- Cu0.706Zn0.294 (polycrystal, rolled 70/30 brass): density (measured) 8500 kg/m³
- Ge (300 K): density (measured) 5326 kg/m³